Values from experiment

formula & method & heat capacity [J/(mol K)] \\
\hline
TiH2 (298 K) & experiment & 30 \\
Ni (99.94% purity, 293 K) & experiment & 27 \\